Reported measurements

Experiments find that As4O6 (monoclinic, 300 K) has a heat capacity of 194.4 J/(mol K).
Experiment gives TiH2 (298 K) a heat capacity of 30.3 J/(mol K).
Experiments find that NaHF2 (298 K) has a heat capacity of 75.02 J/(mol K).
Experiment gives HgI2 (tetragonal) a heat capacity of 77.88 J/(mol K).
Experiments find that NbOCl3 (298 K) has a heat capacity of 120 J/(mol K).
Experiment gives V (Im-3m, A2) a heat capacity of 24.7 J/(mol K).
Experiments find that BN (F-43m, zincblende) has a heat capacity of 16 J/(mol K).
Experiment gives MgO a heat capacity of 38.78 J/(mol K).
Experiments find that W (293 K) has a heat capacity of 24.74 J/(mol K).
Experiments find that Re (298.15 K) has a heat capacity of 25.4 J/(mol K).
Experiment gives Al2O3 (ceramic, porosity below 2%, 293 K) a heat capacity of 77 J/(mol K).
Experiments find that Zn (technically pure, 298 K) has a heat capacity of 25 J/(mol K).